Values from experiment

## Mg (273 to 373 K)
Experimental results
thermal conductivity: 157 W/(m K)